composition	hyperfine field (measured) [kOe]
Fe2B (first of two superimposed splittings, for Fe, 4.2 K)	244
Fe (pure host, Fe57, for Fe, 0 K)	340
MnSb (for Sb, 0 K)	382
Sm0.6Zr0.4Fe10Si2 (I4/mmm, ThMn12 type, average over Fe sites, nominal composition, for Fe, 298 K)	236
Fe7C3 (film, site 3 of 3, for Fe, 298 K)	162
Fe0.1Co0.9TiO3 (ilmenite, for Fe, 4.2 K)	103
Mn4N (for Mn, 282 K)	111.7
Zn0.256Mn0.679Fe2.066O4 (Fd-3m, ceramic, spinel, tetrahedral A site; minor oxide additives, for Fe, 298 K)	461.5